Reported measurements

Experiment gives AlPO4(H2O)2 (Pbca, at 589 nm, variscite, middle principal value) a refractive index of 1.588.